Measured properties

## Ag6.5Sb6.5Ge37Te50 (300 K)
Measured results
thermal conductivity: 1.9 W/(m K)

## ZrCoSb (F-43m, half-Heusler, 298 K)
Measured results
thermal conductivity: 21 W/(m K)

## AlN (P63mc, ceramic, wurtzite, translucent ceramic, approximate, 298 K)
Measured results
thermal conductivity: 140 W/(m K)

## MgAl2O4 (ceramic, spinel, 0% porosity, 673 K)
Measured results
thermal conductivity: 10 W/(m K)

## Ti0.915Nb0.085O2 (I41/amd, film, anatase, 300 nm polycrystalline sputtered film, through-thickness, electrical conductivity 1.9e5 S/m)
Measured results
thermal conductivity: 4.6 W/(m K)

## Sn (commercial purity, 298 K)
Measured results
thermal conductivity: 60.7 W/(m K)

## Zr0.5Hf0.5CoSb0.8Sn0.2 (polycrystal, half-Heusler, total, arc-melted alloy, 1000 K)
Measured results
thermal conductivity: 3.6 W/(m K)

## Mg3Sb2 (polycrystal, 8.7e+17 carriers per cm³, lattice part, spark plasma sintered, 298 K)
Measured results
thermal conductivity: 1.8 W/(m K)